NaHg2 (modified AlB2 type) was studied experimentally, and its unit cell equals a = 5.029 Å, c = 3.23 Å.